Laboratory data

- PH4Br: formation enthalpy (measured) -128 kJ/mol
- Mg(OH)2 (P-3m1, brucite, 298.15 K): formation enthalpy (measured) -925.5 kJ/mol
- Ca3Al2Si3O12 (grossular, 298 K): formation enthalpy (measured) -6642.9 kJ/mol
- Eu2O3 (α monoclinic): formation enthalpy (measured) -1648 kJ/mol
- CdS (298.16 K): formation enthalpy (measured) -144.3 kJ/mol
- Na2SO4(H2O)7 (298 K): formation enthalpy (measured) -3456.8 kJ/mol
- NbO (298 K): formation enthalpy (measured) -419.9 kJ/mol
- AlTi (δ): formation enthalpy (measured) -73.9 kJ/mol
- LiBrO3: formation enthalpy (measured) -356.5 kJ/mol
- HgF (298 K): formation enthalpy (measured) -246.2 kJ/mol
- Be3B2O6 (298 K): formation enthalpy (measured) -3134 kJ/mol
- CdBr2: formation enthalpy (measured) -316.4 kJ/mol
- NaAl3Si3O10(OH)2 (paragonite, 298.15 K): formation enthalpy (measured) -5946.3 kJ/mol
- HgCl2 (298 K): formation enthalpy (measured) -223.95 kJ/mol
- CaSiO3 (wollastonite, 298 K): formation enthalpy (measured) -1632 kJ/mol
- BaMg2 (P63/mmc, MgZn2 type (C14), 298 K): formation enthalpy (measured) -6.4 kJ/mol
- ThOI2 (298.15 K): formation enthalpy (measured) -1000.8 kJ/mol
- Mn2SiO4 (tephroite, 298 K): formation enthalpy (measured) -1678.5 kJ/mol
- PBr5 (orthorhombic, 298 K): formation enthalpy (measured) -229 kJ/mol
- SrMoO4 (298 K): formation enthalpy (measured) -1561.1 kJ/mol
- NiO (298 K): formation enthalpy (measured) -244.6 kJ/mol
- Al2O3 (κ, 298.15 K): formation enthalpy (measured) -1662 kJ/mol
- AlO(OH) (boehmite, 298 K): formation enthalpy (measured) -983.57 kJ/mol
- BrO2 (solid): formation enthalpy (measured) 52.3 kJ/mol
- Sr2UO4.5 (298.15 K): formation enthalpy (measured) -2494 kJ/mol
- AlB12 (298 K): formation enthalpy (measured) -201 kJ/mol
- NH4Pt(NH3)Cl3 (298 K): formation enthalpy (measured) -625.1 kJ/mol
- FeS (298 K): formation enthalpy (measured) -95.39 kJ/mol
- Mg2SiO4 (forsterite, 298.15 K): formation enthalpy (measured) -2171.8 kJ/mol
- InTe (tetragonal, 298 K): formation enthalpy (measured) -72 kJ/mol
- Nb2N: formation enthalpy (measured) -255.8 kJ/mol
- CoSb3 (Im-3, skutterudite): formation enthalpy (measured) -67 kJ/mol